## Mo3Si (polycrystal, 573 K)
Experimental results
thermal conductivity: 0.397 W/(cm K)

## Y3Al5O12 (Nd-doped, 4.2e19 Nd per cm3, 82 K)
Experimental results
thermal conductivity: 0.84 W/(cm K)

## SiC (P63mc, 1.4e+16 carriers per cm³, 6H, p-type, in the basal plane, 373 K)
Experimental results
thermal conductivity: 3.2 W/(cm K)

## Zn (purity at least 99.9%, 5 K)
Experimental results
thermal conductivity: 77.8 W/(cm K)

## Zn (70 K)
Experimental results
thermal conductivity: 1.48 W/(cm K)

## Cu (purity at least 99.9%, 100 K)
Experimental results
thermal conductivity: 4.83 W/(cm K)

## Zr (400 K)
Experimental results
thermal conductivity: 0.216 W/(cm K)

## Te (lattice part, 298 K)
Experimental results
thermal conductivity: 0.03 W/(cm K)

## Pb (at least 99.9% pure, 8 K)
Experimental results
thermal conductivity: 3.2 W/(cm K)

## C (Fd-3m, film, diamond, CVD film, sample SQ-F, round robin mean, 30% scatter)
Experimental results
thermal conductivity: 11.5 W/(cm K)

## ThC2 (α, monoclinic, 443 K)
Experimental results
thermal conductivity: 0.24 W/(cm K)

## KH2AsO4 (tetragonal, along c, 302.1 K)
Experimental results
thermal conductivity: 0.0191 W/(cm K)

## Sn (metallic form)
Experimental results
thermal conductivity: 0.63 W/(cm K)

## KBr0.49Cl0.51 (5.21 K)
Experimental results
thermal conductivity: 0.305 W/(cm K)

## Al2O3 (R-3c, sapphire, 300 K)
Experimental results
thermal conductivity: 0.34 W/(cm K)

## U (Cmcm, α, 573 K)
Experimental results
thermal conductivity: 0.314 W/(cm K)

## Li (Im-3m, bcc, 300 K)
Experimental results
thermal conductivity: 0.85 W/(cm K)

## UN (ceramic, 95 to 98% dense, hot pressed, 640.2 K)
Experimental results
thermal conductivity: 0.181 W/(cm K)

## GaN (approximate)
Experimental results
thermal conductivity: 2 W/(cm K)

## MgSnO3 (bulk density 5.18 g/cm3, water absorption 0.26%, 405.5 K)
Experimental results
thermal conductivity: 0.069 W/(cm K)

## GaN (P63mc, wurtzite)
Experimental results
thermal conductivity: 2 W/(cm K)

## Cu (commercial-purity tough-pitch copper)
Experimental results
thermal conductivity: 3.94 W/(cm K)

## GaAs0.25Sb0.75 (ceramic, total, hot pressed, 300 K)
Experimental results
thermal conductivity: 0.058 W/(cm K)

## Ga2Te3
Experimental results
thermal conductivity: 0.013 W/(cm K)